formula, source, Debye temperature [K]
"Rh (Fm-3m, fcc, 298 K)", measured, 350
Cd (representative value), measured, 160
"RbBr (effective value at T near half the Debye temperature, calorimetric)", measured, 130
"Au (high-temperature value, from about a third of theta to theta, resistivity)", measured, 200
"NaBr (Fm-3m, NaCl structure, from Debye-Waller factors, diffraction, 298 K)", measured, 202
"K (Im-3m, bcc, 298 K)", measured, 100
"EuSe (Fm-3m, cubic)", measured, 176
Ho (calorimetric), measured, 190